composition & method & work of adhesion [J/m²] \\
\hline
Al2O3 (liquid metal, with Ag, 1373 K) & experiment & 0.323 \\
Al2O3 (liquid metal, no Ti added, with Sn, 1423 K) & experiment & 0.185 \\
BN (cubic, liquid metal, with Al, 1373 K) & experiment & 1.22 \\
SiC (ceramic, liquid metal with 33.3 at% Si, reaction-bonded SiC, with Ni, 1773 K) & experiment & 2.033 \\
Al2O3 (solid metal, with Ni, 748 K) & experiment & 0.7 \\
SiO2 (adhesion of monolayer graphene, with C) & experiment & 0.45 \\
Al2O3 (R-3c, (0001) face, α, liquid metal, in vacuum, with Pd) & experiment & 1.52 \\
C (graphene, graphene on sputtered Cu film, with Cu) & experiment & 0.72 \\
Mo2C (liquid metal, nonreactive, with Cu, 1373 K) & experiment & 2.5 \\
C (graphite, liquid metal, with Fe, 1823 K) & experiment & 3.34 \\
C (graphite, liquid alloy, with Cu0.94Cr0.06, 1423 K) & experiment & 2.33 \\
TiC (ceramic, liquid metal, reactive wetting, after 120 min in argon, with Al0.9957Cu0.0043, 1173 K) & experiment & 1.277 \\
MgO (ceramic, liquid Si, helium atmosphere, with Si, 1723 K) & experiment & 0.675 \\
TiO1.14 (liquid metal, with Cu) & experiment & 1.46 \\
TiC (liquid metal (wetting), with Co) & experiment & 3.64 \\
Al2O3 (polycrystal, liquid metal, with Ni) & experiment & 0.962 \\